Values from experiment

Be (at 488 nm) by measurement -> refractive index 3.2
MgCO3 (R-3c, at 589 nm, magnesite, along c) by measurement -> refractive index 1.5